{"formula": "ZrB2 (ceramic, hot hardness series, 1173 K)", "source": "lab-measured", "hardness [GPa]": 7}
{"formula": "SiO2 (amorphous, film)", "source": "lab-measured", "hardness [GPa]": 9}
{"formula": "SiO2 (quartz, abrasive grain material)", "source": "lab-measured", "hardness [GPa]": 10.39}
{"formula": "Al2O3 (indentation)", "source": "lab-measured", "hardness [GPa]": 20.6}
{"formula": "TiB2 (ceramic, hot pressed, 98% dense, 573 K)", "source": "lab-measured", "hardness [GPa]": 15.1}
{"formula": "MgF2 (ceramic, 298 K)", "source": "lab-measured", "hardness [GPa]": 5.7}
{"formula": "TiB2 (ceramic, hot hardness series, 573 K)", "source": "lab-measured", "hardness [GPa]": 12.8}
{"formula": "NbN (indentation)", "source": "lab-measured", "hardness [GPa]": 15.2}
{"formula": "BaTiO3 (perovskite)", "source": "lab-measured", "hardness [GPa]": 5.9}
{"formula": "HfB2 (ceramic, hot hardness series, 573 K)", "source": "lab-measured", "hardness [GPa]": 16}